Measured properties

| compound | density [g/cm³], experimental |
|---|---|
| Na4BeAlSi4O12Cl (I-4, tugtupite, calculated from lattice constants) | 2.4 |
| KAlSi3O8 (microcline, 298 K) | 2.6 |